Measured properties

GaAs (acceptor, approximate, for C) | experimental | defect level above the valence band 26 meV
GaP (6e+16 carriers per cm³, acceptor, thermal, compensating donors 3.1e16 cm-3, for C) | experimental | defect level above the valence band 46.2 meV
InAs (acceptor, As site, for Ge) | experimental | defect level above the valence band 14 meV
CdTe (acceptor, Cd site, for Li) | experimental | defect level above the valence band 58 meV
GaAs (acceptor on Ga site, ground state, for Zn) | experimental | defect level above the valence band 31.4 meV
Ge (acceptor, ground-state ionization energy, for In) | experimental | defect level above the valence band 11.99 meV
GaN (acceptor, activation energy, for Mg) | experimental | defect level above the valence band 170 meV
Ge (for Co, 77 to 300 K) | experimental | defect level above the valence band 250 meV
Si (donor-like, for CdFe complex) | experimental | defect level above the valence band 507 meV
ZnSe (acceptor, Se site, approximate, for N) | experimental | defect level above the valence band 110 meV
SiC (film, cubic, acceptor, optical binding energy, for Al) | experimental | defect level above the valence band 257 meV
InSb (acceptor, Ag-, for Ag, 4.2 to 300 K) | experimental | defect level above the valence band 56 meV
GaSb (double acceptor, deeper level, for Ga antisite) | experimental | defect level above the valence band 80 meV
Si (acceptor, optical ionization energy, for Ga) | experimental | defect level above the valence band 73 meV
Hg0.61Cd0.39Te (acceptor, As on Te site, from donor-acceptor pair peak, for As) | experimental | defect level above the valence band 31.5 meV